Laboratory data

According to lab measurements, Br3Mo6Se5 (hP15 (Mo6PbS8)) has a superconducting temperature of 7.1 K. In the laboratory, Tl2Ba2Ca2Cu3O10 shows a superconducting temperature of 117 K. In the laboratory, Nb3Sn (film, sputtered, annealed at 950 C for 3 h) shows a superconducting temperature of 18 K. In the laboratory, W (film, film sputtered with Kr) shows a superconducting temperature of 4.2 K.